Measured properties

Experiments find that CdTe (along [110], heavy holes) has a hole mass of 0.81 m_e.
Experiment gives PbSe (Fm-3m, halite) a hole mass of 0.34 m_e.
Experiments find that GaAs (along [111], light holes, 298 K) has a hole mass of 0.077 m_e.
Experiment gives Si (heavy holes, 298 K) a hole mass of 0.5 m_e.
Experiments find that Te (density-of-states, low temperature) has a hole mass of 0.235 m_e.
Experiments find that CoSb3 (approximate value) has a hole mass of 0.07 m_e.
Experiments find that GaSb (light holes, 300 K) has a hole mass of 0.056 m_e.
Experiments find that InSb (6.1e+18 carriers per cm³, optical effective mass, p-type) has a hole mass of 0.18 m_e.